Values from experiment

formula & method & melting point [°C] \\
\hline
PuF6 & experiment & 52 \\
GeI2 & experiment & 428 \\
MnO (approximate) & experiment & 1850 \\
Na2Cr2O7 & experiment & 356 \\
I (triple point) & experiment & 114 \\
H2O (ice, in contact with air at standard atmospheric pressure) & experiment & 0 \\
Ca & experiment & 839 \\
Cs3Bi2Br9 (congruent) & experiment & 640 \\
GdTl (congruent) & experiment & 1270 \\
Ru & experiment & 2350 \\
Al2O3 (ceramic, 0.25 wt% MgO additive) & experiment & 2050 \\
Al2O3 (R-3c, ruby, Cr-doped (ruby)) & experiment & 2040 \\
Pr (β) & experiment & 931 \\
Al2O3 (R-3c, corundum, 99.2% pure, fused hollow spheres) & experiment & 2040 \\
Mg (hcp) & experiment & 650 \\
Mg12Pr & experiment & 580 \\